Reported measurements

Task: give the experimental result for Sr2Be3O5 (orthorhombic, in the basal plane).
Answer: refractive index 1.7

Q: What refractive index has been measured for Al3(PO4)2(OH)3(H2O)5 (at 589 nm, wavellite)?
A: 1.5.